Reported measurements

composition & method & melting point [K] \\
\hline
Zn2SiO4 (solid-liquid boundary of heat capacity table) & experiment & 1785 \\